Experimental results

As measured, CrB2 is found to have a linear thermal expansion coefficient of 7.5 10⁻⁶/K.
As measured, Mg2Al4Si5O18 (α-cordierite, 298 to 1273 K) is found to have a linear thermal expansion coefficient of 2.47 10⁻⁶/K.